Values from experiment

LiF (six-coordinate structure, for Li-F) | lab-measured | bond length 2 Å
Nd0.8Sr0.2Mn0.7Co0.3O3 (Pnma, powder, orthorhombic perovskite, mixed Mn/Co site to O2, mean, sol-gel sample, for Mn-O) | lab-measured | bond length 2 Å
Bi0.67Cu3Ti4O12 (Im-3, powder, CaCu3Mn4O12 type, for Bi-O) | lab-measured | bond length 2.6 Å
NaKThF6 (P-3, shared (bridging) F, first set, for Th-F) | lab-measured | bond length 2.4 Å